{"formula": "Al2O3 (ceramic, over 99% pure, 48-62 Hz)", "source": "experimental", "static permittivity": 9}
{"formula": "Ba2NaNb5O15 (unclamped, along b)", "source": "experimental", "static permittivity": 228}
{"formula": "Al2O3 (sapphire, approximate, microwave substrate)", "source": "experimental", "static permittivity": 10}
{"formula": "Cd2Nb2O7 (ceramic, 268 K)", "source": "experimental", "static permittivity": 1560}
{"formula": "ZrO2 (film, low-frequency, as-deposited ALD film on (100) Si, 298 K)", "source": "experimental", "static permittivity": 15}
{"formula": "SiO2 (α-quartz, constant stress, in the basal plane, 293 K)", "source": "experimental", "static permittivity": 4.514}
{"formula": "Al2O3 (ceramic, 60 Hz to 1 MHz, specific gravity 3.1-3.9, 293 K)", "source": "experimental", "static permittivity": 8.5}
{"formula": "CaGa2O4 (ceramic, microwave frequency, sintered at 1275 C)", "source": "experimental", "static permittivity": 10.6}